Laboratory data

formula, source, standard entropy [cal/(mol K)]
ScCl3 (298 K), experimental, 29
"TiO2 (rutile, 298 K)", experimental, 12.04
"MnO (manganosite, 298 K)", experimental, 14.27
"CuS (covellite, 298 K)", experimental, 15.9
Zn2TiO4 (298 K), experimental, 34.6
PbTe (298 K), experimental, 27.6
"ZrO2 (P21/c, baddeleyite, 298.15 K)", experimental, 12.12
Ag2O, experimental, 29.7
In5S6 (298 K), experimental, 89.5
Co (298 K), experimental, 7
PbCl2 (298 K), experimental, 32.6
BaCrO4 (298 K), experimental, 37.9
Sc (298.15 K), experimental, 8.2
Mo2S3 (298 K), experimental, 27
MgCl2 (298 K), experimental, 21.48
CaSeO4(H2O)2 (298 K), experimental, 53
"MgF2 (sellaite, 298.15 K)", experimental, 13.68
"Fe2O3 (α, 298 K)", experimental, 21.5
"As2O3 (cubic, 298 K)", experimental, 25.66
CdI2 (298 K), experimental, 39.5
"Ag2S (α, 298 K)", experimental, 34.3
"UO2 (uraninite, 298 K)", experimental, 18.6
FeSe0.96 (298 K), experimental, 16.54
"ThC1.93 (monoclinic, 298.15 K)", experimental, 16.37
"Mg7Si8O22(OH)2 (anthophyllite, 298 K)", experimental, 133.6
"SiC (α, hexagonal, 298 K)", experimental, 3.9
CoSO4(H2O)6 (298 K), experimental, 87.86
ICl3 (298 K), experimental, 40.395
Ta (298 K), experimental, 9.9
ThOCl2 (298 K), experimental, 27.7
LiF (298 K), experimental, 8.6
MoO3 (298 K), experimental, 18.68